Values from experiment

Q: What Young's modulus has been measured for Cu (polycrystal, 298 K)?
A: 132.6 GPa.

Q: What Young's modulus has been measured for Te?
A: 35 GPa.

Q: What Young's modulus has been measured for AlN?
A: 318 GPa.

Task: give the experimental result for SiO2 (amorphous, film, approximate value).
Answer: Young's modulus 75 GPa

Task: give the experimental result for InSb (along [111]).
Answer: Young's modulus 75 GPa

Task: give the experimental result for Si (n-type, 11.7 ohm cm, along [100], 298 K).
Answer: Young's modulus 130 GPa

Task: give the experimental result for H2O (ice).
Answer: Young's modulus 9.2 GPa

Q: What Young's modulus has been measured for Hf?
A: 137.9 GPa.

Q: What Young's modulus has been measured for Ca (sublimed calcium)?
A: 19.61 GPa.

Q: What Young's modulus has been measured for Bi2Te2.7Se0.3 (polycrystal, ball milled and hot pressed)?
A: 38.8 GPa.

Q: What Young's modulus has been measured for AlN (ceramic, hot-pressed, 2% porosity)?
A: 351 GPa.

Q: What Young's modulus has been measured for Li (low reliability, 83 K)?
A: 11.5 GPa.